In the laboratory, Sb2S3 (Pnma, stibnite, calculated from X-ray cell) shows a density of 4.63 g/cm³.
In the laboratory, HgI2 (P42/nmc, tetragonal) shows a density of 6.28 g/cm³.
In the laboratory, LiF (extrapolated to 0 K, 0 K) shows a density of 2.646 g/cm³.
In the laboratory, CaF2 (Fm-3m, fluorite, at STP) shows a density of 3.179 g/cm³.
In the laboratory, Al2O3 (hexagonal) shows a density of 3.9 g/cm³.
In the laboratory, Si (Li-drifted detector material) shows a density of 2.35 g/cm³.
According to lab measurements, CsCd4Ga5Se12 (hexagonal, calculated from X-ray cell) has a density of 5.322 g/cm³.
In the laboratory, C (Fd-3m, diamond) shows a density of 3.508 g/cm³.
In the laboratory, WO2 shows a density of 11 g/cm³.
In the laboratory, MgCO3(H2O)5 (P21/c, lansfordite) shows a density of 1.73 g/cm³.
According to lab measurements, Zn2Mn4O8(H2O) (hydrohetaerolite) has a density of 4.64 g/cm³.
In the laboratory, PbCl2 (given as specific gravity) shows a density of 5.85 g/cm³.
In the laboratory, Cu(UO2)2(SO4)2(OH)2(H2O)8 (johannite, measured specific gravity) shows a density of 3.32 g/cm³.
According to lab measurements, H2O (hexagonal ice, 250 K) has a density of 0.92 g/cm³.
In the laboratory, TiC (Fm-3m, NaCl type, theoretical (fully dense)) shows a density of 4.92 g/cm³.
In the laboratory, Cu2.15Zn0.85SnSe4 (calculated from measured lattice parameters) shows a density of 5.66 g/cm³.
According to lab measurements, NaAl(PO4)F (C2/c, lacroixite) has a density of 3.29 g/cm³.
In the laboratory, ZnS (hexagonal, 298 K) shows a density of 4.087 g/cm³.
According to lab measurements, Ba4Ge2PbS8Br2 (orthorhombic, calculated from X-ray cell) has a density of 4.513 g/cm³.
According to lab measurements, Ni2CO3(OH)2(H2O) (otwayite, orthorhombic) has a density of 3.41 g/cm³.
In the laboratory, K2Mg2(SO4)3 (langbeinite) shows a density of 2.8 g/cm³.
In the laboratory, NH4I3 (Pnma, X-ray density) shows a density of 3.817 g/cm³.
In the laboratory, Fe2Al8.67O6(OH)2(SiO4)4 (C2/m, staurolite) shows a density of 3.79 g/cm³.
In the laboratory, PdTe2 (P-3m1, Cd(OH)2 (C6) type) shows a density of 8.3 g/cm³.